Values from experiment

When (NH4)3La(SO4)3 (greatest principal value) is measured, the refractive index is 1.594.

Researchers measured PbMoO4 (I41/a, at 1500 nm, along c) and found that its refractive index is 2.1871.

When SiO2 (at 589 nm, quartz, along c) is measured, the refractive index is 1.552.

When NH4Cl (at 486 nm, solid) is measured, the refractive index is 1.6533.

Researchers measured AgI (at 589 nm, hexagonal, in the basal plane) and found that its refractive index is 2.218.

Researchers measured KClO4 (at 656 nm, orthorhombic, greatest principal value) and found that its refractive index is 1.475.

When MgAl2(SO4)4(H2O)22 (P2/m, at 589 nm, pickeringite, greatest principal value) is measured, the refractive index is 1.483.

Researchers measured MgSO4 (at 589 nm) and found that its refractive index is 1.568.